Reported measurements

compound & method & unit cell \\
\hline
Tl2Sr2CaCu2O8 & experiment & a = 3.793 Å, c = 28.28 Å \\
YBa2Cu3O6.9 (orthorhombic) & experiment & a = 3.822 Å, b = 3.891 Å, c = 11.677 Å \\